Measurements on Pb (purity at least 99.9%, 300 K) yield a thermal conductivity of 0.352 W/(cm K).
By experiment, one obtains for TiC a thermal conductivity of 0.17 W/(cm K).
By experiment, one obtains for In (150 um thick sample, 300 K) a thermal conductivity of 0.7 W/(cm K).
Measurements on Ni (1000 K) yield a thermal conductivity of 0.72 W/(cm K).